[experimental] Ni (>99% purity): Poisson's ratio = 0.31
[experimental] Si3N4 (ceramic, hot-pressed, 0% open porosity): Poisson's ratio = 0.26
[experimental] Cu (film): Poisson's ratio = 0.35
[experimental] Ni (fcc): Poisson's ratio = 0.28
[experimental] Cu50Zr50 (amorphous, 293 K): Poisson's ratio = 0.36
[experimental] Si ((111) face, face is wafer orientation): Poisson's ratio = 0.18
[experimental] Ag (polycrystal, >99% pure, annealed, 298 K): Poisson's ratio = 0.37
[experimental] Be (P63/mmc, hcp): Poisson's ratio = 0.024
[experimental] BaSO4 (barite, isotropic polycrystal average): Poisson's ratio = 0.31
[experimental] Zr (polycrystal, commercial purity, 298 K): Poisson's ratio = 0.35
[experimental] Al (single crystal or bulk): Poisson's ratio = 0.33
[experimental] CaO (Fm-3m, lime): Poisson's ratio = 0.21